[measured] GaAs (1s exciton): exciton binding energy = 4.6 meV
[measured] ZnO (P63mc, wurtzite): exciton binding energy = 63 meV
[measured] Si (free exciton): exciton binding energy = 14.7 meV
[measured] TmSe0.45Te0.55 (Fm-3m, rocksalt, approximate): exciton binding energy = 60 meV
[measured] Si (ground state n = 1): exciton binding energy = 14.7 meV
[measured] Si (indirect exciton, 1.8 K): exciton binding energy = 14.7 meV
[measured] AlN (P63mc, wurtzite, A exciton): exciton binding energy = 63 meV
[measured] LiF: exciton binding energy = 1800 meV